composition & method & bond length [Å] \\
\hline
CrS (monoclinic, mean of four nearest S, for Cr-S) & experiment & 2.5 \\
Te (trigonal, within chains, for Te-Te) & experiment & 2.8 \\
V4O7 (mean in octahedron 2 (V3-V4), for V-O) & experiment & 2 \\
CsBr (8-coordinated, for Cs-Br) & experiment & 3.7 \\
Tl0.5Pb0.5Sr2CaCu2O7 (equatorial Cu-O, for Cu-O) & experiment & 1.9 \\
Sr2RuO4 (I4/mmm, K2NiF4 type, for Ru-O) & experiment & 1.9 \\
FeSbS (P21/c, arsenopyrite type, shortest of three, for Fe-Sb) & experiment & 2.5 \\
V3Ga (Pm-3n, A15 (Cr3Si type), for V-V) & experiment & 2.4 \\
RuSe2 (Pa-3, pyrite type, for Ru-Se) & experiment & 2.5 \\
RhP3 (Im-3, skutterudite, for Rh-P, 298 K) & experiment & 2.3 \\
InSb (F-43m, zincblende, from lattice constant, for In-Sb, 298 K) & experiment & 2.8 \\
MnOOH (groutite (α), mean of four short bonds, for Mn-O) & experiment & 1.9 \\
KCuF3 (I4/mcm, tetragonal distorted perovskite, long bond of Jahn-Teller distorted octahedron, for Cu-F) & experiment & 2.2 \\
BaCeO3 (orthorhombic, average metal-oxygen distance in octahedron, for Ce-O) & experiment & 2.2 \\
CaAl2Si2O8 (anorthite, mean, 7-coordinated Ca, for Ca-O) & experiment & 2.5 \\
Mg5(SiO4)2F1.3(OH)0.7 (P21/c, chondrodite, shortest, Mg(3)-O(2), for Mg-O) & experiment & 2 \\
V2GeC (P63/mmc, H-phase, for V-C) & experiment & 2 \\
CaSiO3 (wollastonite, mean of tetrahedron, site Si1, for Si-O) & experiment & 1.6 \\
CsMnF3 (Mn(2) site, shortest in octahedron, for Mn-F) & experiment & 2.1 \\
Ni2SiO4 (Fd-3m, γ (spinel), octahedral site, at 1 bar, for Ni-O) & experiment & 2.1 \\
NiS (P63/mmc, NiAs type, for Ni-S) & experiment & 2.4 \\
Na2AuBi (orthorhombic Na2AuBi type, for Au-Au) & experiment & 2.9 \\
FeS2 (Pnnm, marcasite, two of the six metal-anion distances, for Fe-S) & experiment & 2.2 \\
Mg(OH)2 (P-3m1, brucite, for Mg-O) & experiment & 2.1 \\